Experimental results

GeO2 (crystal II, 298.15 K) | measured | heat capacity 50.166 J/(mol K)
CeO2 (ceramic, cubic, 300 K) | measured | heat capacity 63.6 J/(mol K)